Reported measurements

## MgAl2O4 (Fd-3m, spinel, from room-temperature elastic data, elastic, 298 K)
Experimental results
Debye temperature: 879 K

## Tl (from specific heat at T near half the Debye temperature, calorimetric)
Experimental results
Debye temperature: 90 K

## CdSe (at 0 K)
Experimental results
Debye temperature: 181.7 K

## Ga (rhombic, from heat capacity near T = half theta, calorimetric)
Experimental results
Debye temperature: 240 K

## LiF (Fm-3m, NaCl structure, from elastic constants, elastic)
Experimental results
Debye temperature: 697.4 K

## C (diamond)
Experimental results
Debye temperature: 1850 K

## LiF (limit T to 0 K, calorimetric)
Experimental results
Debye temperature: 736 K

## Ca3Al2(SiO4)3 (grossular garnet, 300 K)
Experimental results
Debye temperature: 824 K

## Zr0.91Y0.18O2.09 (Fm-3m, cubic fluorite, low-temperature limit, linear and Schottky terms subtracted, calorimetric)
Experimental results
Debye temperature: 540 K

## Ba8Ag2.1Ge41.9 (resistivity)
Experimental results
Debye temperature: 210 K

## In (fit where heat capacity is half the Dulong-Petit value, calorimetric)
Experimental results
Debye temperature: 129 K

## Ba
Experimental results
Debye temperature: 110 K

## Pb0.884Cd0.116Te (Fm-3m, powder, rock-salt, average of cation and anion sublattice values from atomic displacements, diffraction)
Experimental results
Debye temperature: 136.6 K

## Pt (elastic)
Experimental results
Debye temperature: 226 K

## Au (calorimetric)
Experimental results
Debye temperature: 185 K

## Br2 (solid, calorimetric, 0 to 20 K)
Experimental results
Debye temperature: 111 K